Laboratory data

In the laboratory, Ba (enthalpy of sublimation or atomization) shows a cohesive energy of 176 kJ/mol.

In the laboratory, Zn (standard atomisation enthalpy) shows a cohesive energy of 130 kJ/mol.

In the laboratory, YSb shows a cohesive energy of 911 kJ/mol.

In the laboratory, Sr (enthalpy of atomization) shows a cohesive energy of 164 kJ/mol.

In the laboratory, Mg (sublimation enthalpy at 25 C, 298 K) shows a cohesive energy of 149 kJ/mol.

According to lab measurements, K (atomisation enthalpy at 25 C, 298 K) has a cohesive energy of 89 kJ/mol.

According to lab measurements, Zr (enthalpy of atomization at 25 C, 298 K) has a cohesive energy of 611 kJ/mol.

According to lab measurements, Ru (standard sublimation enthalpy, 298 K) has a cohesive energy of 650.6 kJ/mol.

In the laboratory, Al (enthalpy of atomization at 25 °C, 298 K) shows a cohesive energy of 326 kJ/mol.

In the laboratory, Ni shows a cohesive energy of 429.7 kJ/mol.

In the laboratory, W (atomisation enthalpy at 298 K, from standard state, 298 K) shows a cohesive energy of 859.9 kJ/mol.

According to lab measurements, Y (standard enthalpy of atomisation) has a cohesive energy of 421.3 kJ/mol.